Reported measurements

composition, source, thermal conductivity [W/(m K)]
"Mn (cubic, 300 K)", measured, 7.8
"ZrN (cubic, 293 K)", measured, 18.8
"Sb (gray, 300 K)", measured, 24.3
SiC, measured, 280
"Ni (commercial purity, 99.5% Ni, 473 K)", measured, 73.2
Be (fibre), measured, 150
"Ba0.4Sr0.6PbO3 (ceramic, 673 K)", measured, 2
"Ne (solid, 2 K)", measured, 3
"SiC (alpha, 167 K)", measured, 970
SiC (373 K), measured, 125
"SiO2 (quartz, along c, 293 K)", measured, 13.4
Be (273 K), measured, 220